When KNb2O5F (P4/mbm, tetragonal) is measured, the unit cell is a = 12.632 Å, c = 3.95 Å.